Ce (hexagonal) by measurement -> density 6.7 g/cm³
K2SO4 (specific gravity relative to water) by measurement -> density 2.7 g/cm³